[experimental] Co: resistivity = 6.242 μΩ cm
[experimental] Bi (film, conductivity, thin film): resistivity = 351 μΩ cm
[experimental] Ti (273 K): resistivity = 43.42 μΩ cm
[experimental] In (273 K): resistivity = 8.3 μΩ cm
[experimental] NbC0.808 (ceramic, pressed and sintered powder, 298 K): resistivity = 151.9 μΩ cm
[experimental] Pt (given as conductivity, 273 K): resistivity = 9.8 μΩ cm
[experimental] Nb0.5Ta0.5 (drawn wire, 300 K): resistivity = 16.66 μΩ cm
[experimental] Cu (ccp, 293 K): resistivity = 1.68 μΩ cm
[experimental] KC8 (stage-1 graphite intercalate, in the basal plane, 300 K): resistivity = 9.09 μΩ cm
[experimental] Fe0.532Ni0.468: resistivity = 48 μΩ cm
[experimental] Cs (Im-3m, bcc, ideal resistivity, impurity part subtracted, 273.15 K): resistivity = 19 μΩ cm
[experimental] Cu0.893Ni0.107 (polycrystal, 350 K): resistivity = 14.4 μΩ cm
[experimental] Au (373 K): resistivity = 2.86 μΩ cm
[experimental] Ag0.990Pd0.010 (350 K): resistivity = 2.35 μΩ cm
[experimental] V (residual resistivity subtracted, 200 K): resistivity = 12.9 μΩ cm
[experimental] Bi (printed as conductivity, 523 K): resistivity = 274 μΩ cm
[experimental] KC8 (conductivity, in the basal plane, 298 K): resistivity = 10 μΩ cm
[experimental] W2B5 (P63/mmc, D8h): resistivity = 21 μΩ cm
[experimental] Tm (along c, 298 K): resistivity = 47.2 μΩ cm
[experimental] MoB2: resistivity = 30 μΩ cm
[experimental] Cd (P63/mmc, hcp, in the basal plane, 273 K): resistivity = 6.35 μΩ cm
[experimental] La (polycrystal, 373.2 K): resistivity = 66 μΩ cm
[experimental] HfC (298 K): resistivity = 60 μΩ cm
[experimental] Pd (Fm-3m, fcc): resistivity = 9.8 μΩ cm
[experimental] Pb (Fm-3m, fcc, 373 K): resistivity = 27.021 μΩ cm
[experimental] Nd (polycrystal, 973 K): resistivity = 120 μΩ cm
[experimental] Cu (bulk value): resistivity = 1.7 μΩ cm
[experimental] Ag (Fm-3m, fcc, bulk value, given as conductivity): resistivity = 1.7 μΩ cm
[experimental] Cu2SnTe3 (p-type sample, 300 K): resistivity = 71.4 μΩ cm
[experimental] Al (400 K): resistivity = 3.875 μΩ cm
[experimental] Nd1.83Ce0.17CuO4 (in the basal plane, 100 K): resistivity = 275 μΩ cm
[experimental] Cd (173 K): resistivity = 4.8 μΩ cm